Values from experiment

According to lab measurements, SiO2 (amorphous, approximate, optical fibre silica) has a density of 2210 kg/m³.

According to lab measurements, Fe (polycrystal, commercial-purity Armco iron) has a density of 7890 kg/m³.

In the laboratory, Ce (Im-3m, δ, bcc, high-temperature phase) shows a density of 6700 kg/m³.

In the laboratory, Zn(OH)2 (ε) shows a density of 3030 kg/m³.

According to lab measurements, Zn (hcp, 298 K) has a density of 7134 kg/m³.

According to lab measurements, Tb2Ti2O7 (Fd-3m) has a density of 6700 kg/m³.

In the laboratory, SrFe12O19 (P63/mmc, magnetoplumbite, theoretical density from X-ray cell, 298 K) shows a density of 5140 kg/m³.

According to lab measurements, Mo (2000 K) has a density of 9900 kg/m³.

In the laboratory, PbTe (cubic, 300 K) shows a density of 8219 kg/m³.

According to lab measurements, CuSCN (298 K) has a density of 2843 kg/m³.

In the laboratory, C (Fd-3m, diamond) shows a density of 3488 kg/m³.

In the laboratory, Si3N4 (single crystal or bulk) shows a density of 3100 kg/m³.